Reported measurements

Experiments find that Al2O3 (corundum, sapphire) has a density of 3.99 g/cm³.

Experiments find that YSb (298 K) has a density of 5.97 g/cm³.

Experiments find that La2(SO4)3(H2O)8 (298 K) has a density of 2.821 g/cm³.

Experiments find that CaHo2Se4 (rhombohedral) has a density of 5.75 g/cm³.

Experiments find that Pu (Fddd, γ, 508 K) has a density of 17.14 g/cm³.

Experiment gives PbO2 (given as specific gravity) a density of 9.38 g/cm³.

Experiments find that (NH4)2H2P2O7 (α, orthorhombic) has a density of 1.81 g/cm³.

Experiment gives Al3Si3N5O3 (β, calculated from lattice parameters) a density of 3.08 g/cm³.

Experiment gives KNO3 (given as specific gravity) a density of 2.1 g/cm³.

Experiment gives Ne (Fm-3m, fcc, 4 K) a density of 1.508 g/cm³.

Experiment gives Li2MoO4 a density of 3.03 g/cm³.

Experiments find that Ca3(PO4)2 (powder, described as amorphous powder) has a density of 3.14 g/cm³.

Experiment gives Ba(Fe0.5Re0.5)O3 (perovskite-type) a density of 7.799 g/cm³.

Experiments find that CuAl(SO4)2Cl(H2O)14 (aubertite) has a density of 1.82 g/cm³.

Experiments find that H2 (solid, 4 K) has a density of 0.088 g/cm³.

Experiment gives Cu2AsO4OH (olivenite, given as specific gravity) a density of 4.3 g/cm³.